Laboratory data

[experimental] HNO3 (solid): heat of fusion = 10.48 kJ/mol